Laboratory data

Fe2O3 by measurement -> pressure derivative of the bulk modulus 3.5
GeO2 (P42/mnm, rutile type) by measurement -> pressure derivative of the bulk modulus 5.6